Values from experiment

Experiments find that AgGaGe4Se10 (orthorhombic γ-phase) has a unit cell of c = 7.21 Å.